Experimental results

- Al2SiO5 (at 589 nm, kyanite, birefringent): refractive index (measured) 1.71
- AlFe(SO4)3(H2O)9 (at 589 nm, middle principal value): refractive index (measured) 1.53
- AlPO4 (at 589 nm, berlinite, hexagonal): refractive index (measured) 1.529
- (NH4)MgPO4(H2O)6 (at 589 nm, struvite, greatest principal value, 298 K): refractive index (measured) 1.5
- PbMoO4 (at 633 nm, scheelite type): refractive index (measured) 2.38
- CaMgSi2O6 (C2/c, at 589 nm, diopside, synthetic, middle principal value): refractive index (measured) 1.6715
- Y3Al5O12 (Tm-doped): refractive index (measured) 1.83
- CaSiO3 (at 589 nm, wollastonite, natural, near-ideal composition, least principal value): refractive index (measured) 1.617
- SiO2 (amorphous, film, thermal oxide): refractive index (measured) 1.46
- Tl2Mn(SeO4)2(H2O)6 (at 589 nm, greatest principal value): refractive index (measured) 1.6531
- MnFe2(PO4)2(OH)2(H2O)4 (P21/c, at 589 nm, earlshannonite, greatest principal value): refractive index (measured) 1.765
- MgO (film, sputtered film, middle of transparent range): refractive index (measured) 1.69